By experiment, one obtains for GeO2 (α-quartz type, 299 K) a density of 4.2797 g/cm³.

Measurements on TaC (face-centred cubic, theoretical density) yield a density of 14.4 g/cm³.

Measurements on AgHoTe2 (tetragonal, AgGdTe2 type) yield a density of 7.6 g/cm³.

Measurements on SiC (ceramic, 3C, beta SiC, grain size below 0.1 um) yield a density of 3.195 g/cm³.

By experiment, one obtains for SnSO4 (orthorhombic, 298 K) a density of 4.15 g/cm³.

By experiment, one obtains for Ba(Lu0.5Ta0.5)O3 (perovskite-type) a density of 8.222 g/cm³.

By experiment, one obtains for CaTiSiO5 (titanite) a density of 3.5 g/cm³.

Measurements on CaFeSi2O6 (hedenbergite) yield a density of 3.538 g/cm³.